Reported measurements

formula & method & density [g/cm³] \\
\hline
Sn (373 K) & experiment & 7.3 \\